Laboratory data

- KHgC4 (β, stage 1, repeat distance 1083 pm): superconducting temperature (measured) 0.7 K
- HgBa2Ca2Cu3O8 (Hg-1223, highest reported, nominal oxygen content): superconducting temperature (measured) 135 K
- Y0.9Ca0.1Ba2Cu4O8 (polycrystal, 1-2-4): superconducting temperature (measured) 92 K
- YBa2Cu3O7 (film, c-axis CVD film on MgO, offset of transition): superconducting temperature (measured) 83 K
- Al (Fm-3m, α-Al, fcc): superconducting temperature (measured) 1.2 K
- NbN (approximate): superconducting temperature (measured) 15 K
- LaMo6Se8 (Chevrel): superconducting temperature (measured) 11 K
- Fe0.2Co0.2Ni0.2Rh0.2Ir0.2Zr2 (I4/mcm, CuAl2 type): superconducting temperature (measured) 4.7 K
- Bi2Sr2CaCu2O8.06 (ceramic, Bi-2212): superconducting temperature (measured) 82 K
- Nb0.44Ti0.56: superconducting temperature (measured) 9 K
- K2RbC60: superconducting temperature (measured) 22.5 K
- RhBi4 (varies between modifications): superconducting temperature (measured) 2.75 K
- Re0.56Nb0.11Zr0.11Hf0.11Ti0.11 (hcp): superconducting temperature (measured) 4.4 K
- Cu2Mo6Se8 (hR15 (Mo6PbS8 type)): superconducting temperature (measured) 5.9 K
- Os (hexagonal): superconducting temperature (measured) 0.66 K
- CeCu2Si2 (tetragonal): superconducting temperature (measured) 0.65 K
- ThPt4Ge12 (filled skutterudite): superconducting temperature (measured) 4.6 K
- NbPRh (Co2Si type): superconducting temperature (measured) 4.08 K
- CHf0.4Nb0.6 (Fm-3m, B1): superconducting temperature (measured) 5.6 K
- YNiBC: superconducting temperature (measured) 0.7 K
- YBa2Cu3O6.8 (orthorhombic, approximate, gettered anneal, uniform oxygen deficiency): superconducting temperature (measured) 90 K
- La1.8Sr0.2CuO4 (onset, oxygen content 4-y): superconducting temperature (measured) 38 K
- HgBa2Ca2Cu3O8 (1223, approximate value): superconducting temperature (measured) 134 K
- Si (2.8e+21 carriers per cm³, cubic, heavily boron-doped, p-type; carriers is boron concentration): superconducting temperature (measured) 0.4 K